composition & method & defect level below the conduction band [eV] \\
\hline
Si (donor, formed at 400 C, for oxygen donor) & experiment & 0.15 \\
Ge (donor, singlet ground state, for Sb) & experiment & 0.0098 \\